Reported measurements

| compound | Young's modulus [GPa], experimental |
|---|---|
| CaB6 (cubic) | 379 |
| ZrH1.95 (ε, nominally pure hydride, H content approximate) | 63.2 |
| Pb (rolled, approximate typical value) | 16 |
| Al2O3 (R-3c, α, 296 K) | 430 |
| Pt0.823Ru0.177 | 217 |
| CdTe (cubic) | 36.52 |
| Ta (bcc, 773 K) | 172.3 |
| BeO (ceramic, 1273 K) | 230 |
| BN (ceramic, along a, 573 K) | 60.6 |
| Al2O3 (polycrystal, α, slurry-spun continuous fiber) | 390 |
| Al (Fm-3m, fcc) | 70.57 |
| Cu (commercially pure wrought copper, C10100-C10300) | 117 |